According to lab measurements, Co3(AsO4)2(H2O)8 (at 589 nm, erythrite, middle principal value) has a refractive index of 1.7.
In the laboratory, NaAlSi5O12(H2O)3 (at 589 nm, mordenite, least principal value) shows a refractive index of 1.5.